Reported measurements

formula, source, cohesive energy [eV per atom]
"Ar (solid, at 0 K)", measured, 0.08
PtI2, measured, 2.87
Ge (sublimation energy), measured, 3.85
"TiN (Fm-3m, NaCl type)", measured, 6.6
"O (solid, at melting point)", measured, 2.6
Si, measured, 4.62
Sb2O4 (0 K), measured, 4.1853
"HfN (Fm-3m, NaCl type)", measured, 7.99
"WO2 (monoclinic, 0 K)", measured, 6.6854
"Os (tabulated as surface binding energy, taken equal to cohesive energy)", measured, 8.17
"HfC (cubic, atomization energy from thermochemical data at 298 K, 298 K)", measured, 8.05
Mg (heat of atomization), measured, 1.66
CuBr2, measured, 2.27
C (sublimation energy), measured, 7.43
BN (bulk 3D crystal), measured, 6.68
CaCl2, measured, 4.17